composition, source, ferroelectric Curie temperature [°C]
"LiTaO3 (approximate, near-congruent composition)", measured, 600
"Ba0.85Ca0.15Ti0.9Zr0.1O3 (ceramic, [001]-textured ceramic, 82% texture)", measured, 91
(NH4)2Cd2(SO4)3 (langbeinite), measured, -178
KNO3 (lower Curie point), measured, 110
PbTi0.47Zr0.53O3 (ceramic), measured, 386
RbHSO4 (deuterated crystal), measured, -22
"Pb(Zn0.3333Nb0.6667)O3 (perovskite, relaxor, temperature of dielectric maximum)", measured, 140
KTa0.62Nb0.38O3, measured, 28
"Pb0.72La0.28Ti0.93O3 (film, epitaxial sputtered film, nominal composition)", measured, 150
"BaZr0.08Ti0.92O3 (ceramic, cubic-tetragonal transition, at 1 kHz)", measured, 99
"KNO3 (III, approximate upper limit of metastable phase, on cooling)", measured, 125
"PbZr0.15Ti0.85O3 (film, approximate, (111) textured film on silicon)", measured, 420